It takes around 2.07 eV to lift an electron across the band gap of Cs₃Bi₂I₆Cl₃. The accepted value for the band gap of Bi₂CrO₆ is about 2.05 eV.